Reported measurements

According to lab measurements, CaMgSi2O6 (diopside, along [100]) has a longitudinal speed of sound of 7.9 km/s.

In the laboratory, H2O (P63/mmc, ice Ih, 273 K) shows a longitudinal speed of sound of 3.8 km/s.

In the laboratory, Ta (Im-3m, bcc, zero-pressure term of linear pressure relation) shows a longitudinal speed of sound of 4.146 km/s.

According to lab measurements, ZnO (P63mc, polycrystal, ZnO structure) has a longitudinal speed of sound of 5.94 km/s.

According to lab measurements, Pb5(GeO4)(VO4)2 (along [001]) has a longitudinal speed of sound of 3.45 km/s.

According to lab measurements, Zn (solid, probably near melting point) has a longitudinal speed of sound of 3.8 km/s.

In the laboratory, B (along c, 293 K) shows a longitudinal speed of sound of 14 km/s.

In the laboratory, Y3Al5O12 (Ia-3d, garnet, along [001]) shows a longitudinal speed of sound of 8.56 km/s.

According to lab measurements, TlSr2PrCu2O7 (ceramic, 1212, corrected for porosity, 10 MHz, minor 1201 phase present, 80 K) has a longitudinal speed of sound of 3.5 km/s.

In the laboratory, ZnS (cubic, along [111], 300 K) shows a longitudinal speed of sound of 5.74 km/s.

According to lab measurements, Y3Fe5O12 (garnet) has a longitudinal speed of sound of 7.2 km/s.

According to lab measurements, MgO (isotropic average from single-crystal moduli, 1800 K) has a longitudinal speed of sound of 8.78 km/s.

In the laboratory, Pb5(GeO4)(VO4)2 (along z) shows a longitudinal speed of sound of 3.45 km/s.

According to lab measurements, Si (Fd-3m, diamond, along [100]) has a longitudinal speed of sound of 8.43 km/s.

According to lab measurements, Na0.44Ca0.56Al1.56Si2.44O8 (plagioclase, along [001]) has a longitudinal speed of sound of 7.33 km/s.

According to lab measurements, CaMgSi2O6 (diopside, along [010]) has a longitudinal speed of sound of 7.25 km/s.

According to lab measurements, Ge (along [100]) has a longitudinal speed of sound of 4.94 km/s.

In the laboratory, PbTiO3 (tetragonal, along c, 293 K) shows a longitudinal speed of sound of 4.19 km/s.

According to lab measurements, Lu (293 K) has a longitudinal speed of sound of 2.765 km/s.

According to lab measurements, Na0.71Ca0.29Al1.29Si2.71O8 (plagioclase, along [100]) has a longitudinal speed of sound of 5.7 km/s.

In the laboratory, Fe2SiO4 (olivine, Hill average of single-crystal constants, 298 K) shows a longitudinal speed of sound of 6.839 km/s.

In the laboratory, Li0.5Fe2.5O4 (inverse spinel, 298 K) shows a longitudinal speed of sound of 7.98 km/s.

In the laboratory, ZnO (hexagonal 6mm, piezoelectrically stiffened, along c) shows a longitudinal speed of sound of 6.33 km/s.

In the laboratory, Lu2O3 (Ia-3, polycrystal, Mn2O3 type, 96% dense, 293 K) shows a longitudinal speed of sound of 5.073 km/s.

In the laboratory, SiO2 (quartz, X cut, along a) shows a longitudinal speed of sound of 5.7 km/s.

In the laboratory, NiF2 (P42/mnm, rutile, isotropic Hill average from single-crystal elastic constants, 300 K) shows a longitudinal speed of sound of 6.147 km/s.

According to lab measurements, TeO2 (tetragonal, Hill average from single-crystal constants, 298 K) has a longitudinal speed of sound of 3.395 km/s.

In the laboratory, Al2O3 (R-3c, α-Al2O3, adiabatic, Hill average of single-crystal constants, 300 K) shows a longitudinal speed of sound of 10.828 km/s.

In the laboratory, Be (polycrystal, sintered) shows a longitudinal speed of sound of 13.2 km/s.

According to lab measurements, Al (polycrystal, commercial purity foil) has a longitudinal speed of sound of 6.36 km/s.

In the laboratory, KCl (Fm-3m, rock salt, Hill average of single-crystal elastic constants, 298 K) shows a longitudinal speed of sound of 3.929 km/s.

According to lab measurements, SnO2 (cassiterite) has a longitudinal speed of sound of 6.95 km/s.